By experiment, one obtains for PbTe (transverse, 300 K) an electron mass of 0.028 m_e.
By experiment, one obtains for In0.47Ga0.53As an electron mass of 0.041 m_e.
By experiment, one obtains for GaAs (band edge, at liquid helium temperatures) an electron mass of 0.0665 m_e.
Measurements on In2O3 (Ia-3, bixbyite) yield an electron mass of 0.35 m_e.
By experiment, one obtains for Cu2O (Pn-3m, cuprite, after polaron correction) an electron mass of 0.93 m_e.
Measurements on InSb (zone centre) yield an electron mass of 0.015 m_e.
Measurements on InAs0.315Sb0.685 (polycrystal, 400 K) yield an electron mass of 0.0175 m_e.
Measurements on Ge (conductivity average of longitudinal and transverse masses) yield an electron mass of 0.12 m_e.
Measurements on In0.53Ga0.47As (film, surface accumulation layer subband, n-type, 4.2 K) yield an electron mass of 0.042 m_e.
By experiment, one obtains for CdTe an electron mass of 0.106 m_e.
By experiment, one obtains for GaN (P63mc, wurtzite, 300 K) an electron mass of 0.2 m_e.
By experiment, one obtains for Ge (Fd-3m, diamond, transverse) an electron mass of 0.0823 m_e.